Researchers measured Si (polycrystal, polysilicon, MEMS structural material) and found that its Poisson's ratio is 0.22. When MoSi2 (298 K) is measured, the Poisson's ratio is 0.15. Researchers measured Fe (Im-3m, bcc, -S12/S11 from single-crystal compliances, along [100]) and found that its Poisson's ratio is 0.36. When Sm0.75Y0.25S (Fm-3m, NaCl type, transverse strain along [1-10], along [110]) is measured, the Poisson's ratio is -0.29.